[experimental] Ca3Al2O6 (cubic, 298 K): standard entropy = 49.1 cal/(mol K)
[experimental] HBO2 (298 K): standard entropy = 11 cal/(mol K)